Experimental results

## Au0.107Cu0.893 (273 K)
Experimental results
thermal conductivity: 91 W/(m K)

## Cr
Experimental results
thermal conductivity: 90 W/(m K)

## GdVO4 (doped with 1% Nd, along c)
Experimental results
thermal conductivity: 12 W/(m K)

## B (300 K)
Experimental results
thermal conductivity: 25 W/(m K)

## SnS (total, undoped, a is the out-of-plane axis, along a, 873 K)
Experimental results
thermal conductivity: 0.46 W/(m K)

## Ti3GeC2 (298 K)
Experimental results
thermal conductivity: 38 W/(m K)

## Be (polycrystal, commercial purity, 98-99% Be, consolidated powder, 298 K)
Experimental results
thermal conductivity: 216 W/(m K)

## Al2O3 (α, lightly Cr-doped (ruby), in the basal plane, 293 K)
Experimental results
thermal conductivity: 33 W/(m K)

## Si (amorphous)
Experimental results
thermal conductivity: 1.1 W/(m K)

## Ge (n-type doped bare substrate, 280 K)
Experimental results
thermal conductivity: 65 W/(m K)

## ZnSe (Cr-doped laser crystal, 298 K)
Experimental results
thermal conductivity: 18 W/(m K)

## AlN (ceramic, 3% porosity, 0.8% oxygen, 300 K)
Experimental results
thermal conductivity: 63 W/(m K)

## Ti3AlC2 (ceramic, along c)
Experimental results
thermal conductivity: 15 W/(m K)

## TiO2 (P42/mnm, rutile, along c, 1050 K)
Experimental results
thermal conductivity: 5 W/(m K)

## Au (373 K)
Experimental results
thermal conductivity: 292 W/(m K)

## Mg (298 K)
Experimental results
thermal conductivity: 164 W/(m K)